When MgSiO3 (Pbca, orthoenstatite, 298 K) is measured, the standard entropy is 66.27 J/(mol K). Researchers measured Pr (298 K) and found that its standard entropy is 73.9 J/(mol K). When V2O5 (298 K) is measured, the standard entropy is 131.05 J/(mol K). Researchers measured Si (298 K) and found that its standard entropy is 18.71 J/(mol K). Researchers measured Cs2O (298 K) and found that its standard entropy is 146.9 J/(mol K). Researchers measured TiB2 (298 K) and found that its standard entropy is 28 J/(mol K). Researchers measured GeSb2Te4 (layered tetradymite-like, silver-saturated, extrapolated from 455-505 K, 298 K) and found that its standard entropy is 308.25 J/(mol K). When Fe2P (hexagonal, 298 K) is measured, the standard entropy is 72.4 J/(mol K). Researchers measured CuSO4 (298 K) and found that its standard entropy is 109.3 J/(mol K). Researchers measured HgO (yellow, 298 K) and found that its standard entropy is 71.13 J/(mol K). When S (orthorhombic, 298.15 K) is measured, the standard entropy is 31.8 J/(mol K). When GeS (298.15 K) is measured, the standard entropy is 66 J/(mol K). Researchers measured Bi (298 K) and found that its standard entropy is 56.74 J/(mol K). When Cr3C2 (orthorhombic, 298 K) is measured, the standard entropy is 85.4 J/(mol K). Researchers measured Ag2WO4 (298 K) and found that its standard entropy is 205 J/(mol K). Researchers measured Cu2S and found that its standard entropy is 121.9 J/(mol K). Researchers measured ZnCl2 (298 K) and found that its standard entropy is 111 J/(mol K). When OsO4 (C2, monoclinic, 298 K) is measured, the standard entropy is 143.9 J/(mol K). Researchers measured Sb4O6 (orthorhombic, 298 K) and found that its standard entropy is 282 J/(mol K). Researchers measured NbO2 (298 K) and found that its standard entropy is 54.55 J/(mol K). Researchers measured CuSO4 (orthorhombic, 298 K) and found that its standard entropy is 113.4 J/(mol K). Researchers measured Cu3AsSe3 (298 K) and found that its standard entropy is 296 J/(mol K). Researchers measured Li2O (298 K) and found that its standard entropy is 37.89 J/(mol K). Researchers measured HgS (black, 298 K) and found that its standard entropy is 88 J/(mol K). When Li (298 K) is measured, the standard entropy is 29.1 J/(mol K). When NaCl (halite, 298.15 K) is measured, the standard entropy is 72.12 J/(mol K). Researchers measured BaCrO4 (298 K) and found that its standard entropy is 152 J/(mol K). When Mg2SiO4 (forsterite, 298.15 K) is measured, the standard entropy is 94.1 J/(mol K). When NbI5 (298 K) is measured, the standard entropy is 340 J/(mol K). Researchers measured Na2Ti2O5 (orthorhombic, 298.15 K) and found that its standard entropy is 173.8 J/(mol K). Researchers measured HgS (cinnabar, 298 K) and found that its standard entropy is 81.6 J/(mol K). When UO3 (298 K) is measured, the standard entropy is 98.62 J/(mol K).